Laboratory data

formula, source, band gap [eV]
"ZnS (β (cubic), direct)", measured, 3.6
ZnSb (orthorhombic), measured, 0.53
"SiC (hexagonal, 300 K)", measured, 2.99
"ZnO (P63mc, film, wurtzite, direct, critical-point energy, film on Ag, spectroscopic ellipsometry, 298 K)", measured, 3.36
"VO2 (monoclinic M1, insulating phase, approximate, photoelectron spectroscopy)", measured, 0.7
InSb (298 K), measured, 0.16
GaSb (77 K), measured, 0.81
"ZnTe (intrinsic, 300 K)", measured, 2.26
"C (Fd-3m, diamond, indirect, 4 K)", measured, 5.49
"Si (indirect, 77 K)", measured, 1.17
AgFeSe2, measured, 0.23
"Cs3Sb (cubic, p-type)", measured, 1.6